Measured properties

As measured, SmBr2 is found to have a melting point of 669 °C.
As measured, Cr3C2 (orthorhombic, incongruent (peritectic)) is found to have a melting point of 1810 °C.